Experimental results

## CoS2 (Pa-3, pyrite, for S-S)
Experimental results
bond length: 2.124 Å

## Ag3AuTe2 (I4132, petzite, for Au-Te)
Experimental results
bond length: 2.53 Å

## LiAlSi2O6 (spodumene, intermediate pair in AlO6 octahedron, for Al-O)
Experimental results
bond length: 1.943 Å

## RbI (Fm-3m, rock salt, for Rb-I)
Experimental results
bond length: 3.67 Å

## S3N2Cl2 (P21, N2-S3 bond in ring cation, for S-N)
Experimental results
bond length: 1.615 Å

## CaGa2 (P6/mmm, AlB2 type, for Ca-Ga)
Experimental results
bond length: 3.3 Å

## K2PbCu(NO2)6 (equatorial and axial equal, for Cu-N)
Experimental results
bond length: 2.11 Å

## Rh (for Rh-Rh)
Experimental results
bond length: 2.7 Å